Values from experiment

When CdS (self-diffusion, S-rich, at S2 pressure 1 atm, scales as square root of pressure, for S) is measured, the diffusion prefactor D0 is 0.0111 cm²/s.
Researchers measured Si (film, epitaxial layer, for Al, 1392 to 1663 K) and found that its diffusion prefactor D0 is 1.4 cm²/s.
Researchers measured Co0.2Ni0.8 (intrinsic diffusion in concentration gradient, for Co, 1263 to 1423 K) and found that its diffusion prefactor D0 is 0.41 cm²/s.
Researchers measured Fe (austenite (γ, fcc), for Fe) and found that its diffusion prefactor D0 is 0.7 cm²/s.
When Ti (polycrystal, β, for Zr, 1193 to 1773 K) is measured, the diffusion prefactor D0 is 0.0047 cm²/s.
Researchers measured Pb0.26Tl0.74 (for Pb) and found that its diffusion prefactor D0 is 0.691 cm²/s.
Researchers measured Li (polycrystal, for Zn, 330 to 446 K) and found that its diffusion prefactor D0 is 0.57 cm²/s.
Researchers measured Mo (measured up to 473 K, for O) and found that its diffusion prefactor D0 is 0.03 cm²/s.
Researchers measured Ge (for Ge, 816 to 963 K) and found that its diffusion prefactor D0 is 12 cm²/s.
Researchers measured TlAl11O17 (β-alumina, for Tl, in the basal plane) and found that its diffusion prefactor D0 is 6.5e-05 cm²/s.
Researchers measured Be (for Cu, along c, 973 to 1273 K) and found that its diffusion prefactor D0 is 0.381 cm²/s.
When Ag (dilute tracer, for Cu) is measured, the diffusion prefactor D0 is 1.2 cm²/s.
When Pu0.3Zr0.7 (εβ, intrinsic diffusion in concentration gradient, for Zr, 973 to 1123 K) is measured, the diffusion prefactor D0 is 7.5 cm²/s.
When Sb (for Sb, along c) is measured, the diffusion prefactor D0 is 56 cm²/s.
Researchers measured Si (intrinsic, for Si) and found that its diffusion prefactor D0 is 154 cm²/s.
Researchers measured Ti (Im-3m, β, for Sc, 1173 to 1523 K) and found that its diffusion prefactor D0 is 0.0021 cm²/s.